Experimental results

By experiment, one obtains for Gd (isothermal, 298 K) a pressure derivative of the bulk modulus of 4.77. Measurements on S (isothermal, 298 K) yield a pressure derivative of the bulk modulus of 6.55. Measurements on Pb (adiabatic modulus, isothermal pressure derivative, 298 K) yield a pressure derivative of the bulk modulus of 5.53. By experiment, one obtains for MnS2 (hauerite) a pressure derivative of the bulk modulus of 5.4. Measurements on Tl (isothermal) yield a pressure derivative of the bulk modulus of 3.119. By experiment, one obtains for Si (Fm-3m, fcc, high-pressure phase, extrapolated to zero pressure) a pressure derivative of the bulk modulus of 4.22. Measurements on K (298 K) yield a pressure derivative of the bulk modulus of 3.98. Measurements on W (isothermal) yield a pressure derivative of the bulk modulus of 4.3. Measurements on MgAl2O4 (Fd-3m, spinel, adiabatic bulk modulus, isothermal pressure derivative) yield a pressure derivative of the bulk modulus of 4.18. Measurements on ZnS (P63mc, wurtzite, adiabatic modulus) yield a pressure derivative of the bulk modulus of 4.37. By experiment, one obtains for NaI (NaCl structure, from pressure derivatives of single-crystal elastic constants) a pressure derivative of the bulk modulus of 5.4. Measurements on ZnCl2 (low-pressure phase) yield a pressure derivative of the bulk modulus of 8. By experiment, one obtains for GaN (6-coordinate, high-pressure phase) a pressure derivative of the bulk modulus of 4.6. By experiment, one obtains for B (γ-B28) a pressure derivative of the bulk modulus of 2.7. By experiment, one obtains for MgAl2O4 (Fd-3m, spinel, adiabatic modulus, isothermal pressure derivative, 298 K) a pressure derivative of the bulk modulus of 4.89. Measurements on Cu2O yield a pressure derivative of the bulk modulus of 4.2. Measurements on LiF yield a pressure derivative of the bulk modulus of 5.4. Measurements on LiF (298 K) yield a pressure derivative of the bulk modulus of 4.46. By experiment, one obtains for Al2SiO5 (Pnma, sillimanite, uncertainty of 3) a pressure derivative of the bulk modulus of 4. By experiment, one obtains for CuMoO4 (P-1, powder, γ, third-order Birch-Murnaghan fit) a pressure derivative of the bulk modulus of 3.1. Measurements on Ga yield a pressure derivative of the bulk modulus of 3. By experiment, one obtains for Ir (Fm-3m, fcc, MgO pressure medium, to 35 GPa, 300 K) a pressure derivative of the bulk modulus of 6. Measurements on Ge (4-coordinate) yield a pressure derivative of the bulk modulus of 4.4. Measurements on NaBH4 (tetragonal) yield a pressure derivative of the bulk modulus of 3.5.